compound	static permittivity (experimental)
Fe3(PO4)2(H2O)8 (vivianite, radio frequencies, natural mineral)	6.07
BaTi2O5 (ceramic, at 1 MHz, 253 K)	182
BaTi4O9 (ceramic, orthorhombic, at microwave frequency)	38
Ba0.2Ca0.8(Fe0.5Nb0.5)O3 (ceramic, at 7.4 GHz)	45.5
Ta2O5 (film, approximate literature value)	25
Be3Al2Si6O18 (beryl, static (infinite wavelength), along c)	6.05
CsH2AsO4 (tetragonal, unclamped, along c)	29
SrGd0.5Nb0.5O3 (ceramic, microwave frequency)	34
CsCl (low temperature)	6.75
CaF2 (Fm-3m, fluorite, radio frequencies, natural mineral)	6.79
Al2O3 (alumina substrate material, at 60 Hz and 1 MHz)	8.5
Ba5NbTa3O15 (ceramic, microwave frequency)	31.7
S (n squared at 50 GHz)	4.03
SrTiO3 (film, perovskite, ALD film about 11 nm thick, Ru electrodes, approximate value)	118
Zn2Ti0.75Zr0.25O4 (α)	32
NiSO4(H2O)6 (α, in the basal plane)	5.8